compound & method & hole mobility [cm²/(V s)] \\
\hline
Si (low field) & experiment & 500 \\
SiC (6H, p-type, Al impurity, sublimation-grown epitaxial crystal, Hall) & experiment & 19 \\
GaN (film, 8e+17 carriers per cm³, Mg-doped p-type, grown by NH3 MBE) & experiment & 26 \\
Ag6.5Sb6.5Ge37Te50 (1.5e+21 carriers per cm³, rhombohedral, Hall, 300 K) & experiment & 5.7 \\